Measured properties

When Fe (Im-3m, bcc) is measured, the saturation moment per atom is 2.23 μB. Researchers measured PrRu2Si2 and found that its saturation moment per atom is 0.538 μB. Researchers measured NiFe2O4 (Fd-3m, spinel, 10 K) and found that its saturation moment per atom is 0.3341 μB. Researchers measured URhGe (low temperature) and found that its saturation moment per atom is 0.14 μB. Researchers measured Pr2Fe17N2.5 (R-3m, Th2Zn17 type, 4.2 K) and found that its saturation moment per atom is 1.78 μB. Researchers measured NiFe2O4 (Fd-3m, spinel, 10 K) and found that its saturation moment per atom is 0.33466 μB. Researchers measured Ni (saturation moment at 0 K, 0 K) and found that its saturation moment per atom is 0.605 μB. When Er (P63/mmc, hcp, in strong magnetic field) is measured, the saturation moment per atom is 8.8 μB. Researchers measured ZrZn2 (Fd-3m, cubic Laves C15, extrapolated to zero temperature and zero field) and found that its saturation moment per atom is 0.0567 μB. Researchers measured Th2Fe17 (R-3m, Th2Zn17 type, 0 K) and found that its saturation moment per atom is 1.57 μB. Researchers measured Fe4N (fcc) and found that its saturation moment per atom is 1.8 μB. When Fe80B20 (amorphous, as-quenched ribbon, 4.2 K) is measured, the saturation moment per atom is 1.59 μB. Researchers measured Nd2Fe14BH4.9 (77 K) and found that its saturation moment per atom is 1.68 μB. When Ni0.973Sn0.027 is measured, the saturation moment per atom is 0.49 μB. When NiFe0.5Cr1.5O4 (per formula unit, saturation at 0 K) is measured, the saturation moment per atom is 0.071 μB. Researchers measured Co2VAl (Heusler) and found that its saturation moment per atom is 0.487 μB. When NiFe1.55Al0.45O4 (Fd-3m, spinel, quenched from 1623 K, 0 K) is measured, the saturation moment per atom is 0.17 μB. When HgCr2Se4 (Fd-3m, spinel, 4 K) is measured, the saturation moment per atom is 0.771 μB. Researchers measured Co (film, fcc, 9 Å film between Cu and Ni, 62 Å Ni, 298 K) and found that its saturation moment per atom is 1.71 μB. When GdCo3 is measured, the saturation moment per atom is 0.55 μB. When BaFe12O19 (P63/mmc, magnetoplumbite, low temperature) is measured, the saturation moment per atom is 0.622 μB. When Fe0.7Pt0.3 (0 K) is measured, the saturation moment per atom is 1.98 μB. Researchers measured PtMnSb (F-43m, C1_b half-Heusler) and found that its saturation moment per atom is 1.33 μB. When Fe3Ge (cubic) is measured, the saturation moment per atom is 1.65 μB. When AmFe2 (Fd-3m, C15 Laves (MgCu2 type)) is measured, the saturation moment per atom is 1.03 μB. When SmCo10SiC0.5 (I41/amd, powder, BaCd11 type, 4.2 K) is measured, the saturation moment per atom is 0.6 μB. When MgRh1.25Fe0.75O4 (Fd-3m, polycrystal, spinel) is measured, the saturation moment per atom is 0.1 μB. Researchers measured Zn0.95Co0.05O (film, per Co ion) and found that its saturation moment per atom is 0.045 μB. Researchers measured NiCr2O4 (spinel, at 7.4 kG, 4.2 K) and found that its saturation moment per atom is 0.043 μB. Researchers measured CuCr2O4 (spinel) and found that its saturation moment per atom is 0.103 μB. Researchers measured Co1.5MnSb (L2_1/C1_b) and found that its saturation moment per atom is 1.4 μB. Researchers measured Gd1.1Fe9.5Cr2.5 (I4/mmm, polycrystal, ThMn12 type, nominal composition, dominant phase, 298 K) and found that its saturation moment per atom is 0.8107 μB.